In the laboratory, Ca3Si2O7(H2O)3 (foshallasite) shows a density of 2.5 g/cm³.

In the laboratory, Ce2C3 (I-43d, Pu2C3 type) shows a density of 7 g/cm³.